Ce (4p1/2, for Ce) | experimental | core-level binding energy 224 eV
PdBr2 (3d5/2, for Pd) | experimental | core-level binding energy 337.7 eV
Rh (4p1/2, for Rh) | experimental | core-level binding energy 50.5 eV
V (2s, for V) | experimental | core-level binding energy 626.8 eV
BN (powder, hexagonal, N 1s, in unmilled Si/graphite/h-BN powder mixture, for N) | experimental | core-level binding energy 398.4 eV
NiAl2O4 (Ni 2p3/2, for Ni) | experimental | core-level binding energy 855.2 eV
ZnFe2O4 (2p3/2, for Fe) | experimental | core-level binding energy 711 eV
Si (2p, Si substrate under oxide film, for Si) | experimental | core-level binding energy 99.3 eV